Experimental results

Experiments find that Be has a work function of 5 eV.

Experiment gives NbSi2 (1400 K) a work function of 3.6 eV.

Experiments find that LaB6 (Pm-3m, simple cubic CsCl structure) has a work function of 2.7 eV.

Experiment gives Re (hexagonal) a work function of 4.8 eV.